Energy gap
- sodium fluoride: 11.5 eV
- NaLa(WO₄)₂: 4.07 eV
- sodium chloride: 8.7 eV
- elemental sodium (Na): 0 eV